Values from experiment

compound	ferroelectric Curie temperature (measured) [°C]
Ba0.97Ca0.03TiO3 (approximate, Ca on Ba site)	130